Laboratory data

Researchers measured Ni (conductivity, between 0 and 25 C) and found that its resistivity is 6.67 μΩ cm. When Sn (at standard temperature, along c) is measured, the resistivity is 13.1 μΩ cm. When Sn (conductivity, phonon-limited (ideal) part, 300 K) is measured, the resistivity is 11 μΩ cm. Researchers measured W (2100 K) and found that its resistivity is 59 μΩ cm. When Ni0.802Fe0.198 (film) is measured, the resistivity is 24 μΩ cm. Researchers measured Be (total resistivity, 99.9+% pure, along c, 300 K) and found that its resistivity is 4.43 μΩ cm. Researchers measured Cu0.766Ni0.234 (formula converted from nominal weight percent) and found that its resistivity is 29.92 μΩ cm. Researchers measured Cu (1062 K) and found that its resistivity is 7.6 μΩ cm. When V1.992Cr0.008O3 (low-resistivity side of the transition, 353 K) is measured, the resistivity is 3000 μΩ cm. When Li (given as conductivity) is measured, the resistivity is 9.26 μΩ cm. When Ga (orthorhombic, along c, 302.85 K) is measured, the resistivity is 54.3 μΩ cm. Researchers measured Fe0.0105Ni0.9895 (400 K) and found that its resistivity is 12.8 μΩ cm. When VB2 (probably sintered sample, 298 K) is measured, the resistivity is 38 μΩ cm. Researchers measured Ga (high purity, given as conductivity, 300 K) and found that its resistivity is 15.2 μΩ cm. When Ba (ideal, residual resistivity subtracted, 295 K) is measured, the resistivity is 39 μΩ cm. When Re (P63/mmc, hcp (A3), 373 K) is measured, the resistivity is 25.4 μΩ cm.